Laboratory data

Experiment gives BaZn2Fe16O27 (P63/mmc, W-type hexaferrite) a Curie temperature of 375 °C.
Experiments find that Fe0.224Ni0.776 (78.5 wt% Ni, soft magnetic alloy) has a Curie temperature of 600 °C.
Experiments find that Fe69Al26Cr5 (Fm-3m, D03, approximate, annealed 48 h at 475 C) has a Curie temperature of 480 °C.
Experiment gives Fe0.869S (P63/mmc, NiAs type, 53.5 at.% S) a Curie temperature of 325 °C.
Experiments find that Ba2FeMoO6 (perovskite) has a Curie temperature of 64 °C.
Experiments find that Mn3Ge2 has a Curie temperature of 10 °C.
Experiment gives (NiO)0.482(ZnO)0.007(Fe2O3)0.511 (ceramic, spinel) a Curie temperature of 550 °C.
Experiment gives Mn3Ge2 (ferromagnetic Curie point) a Curie temperature of 10 °C.
Experiment gives Fe3O4 (magnetite, approximate) a Curie temperature of 585 °C.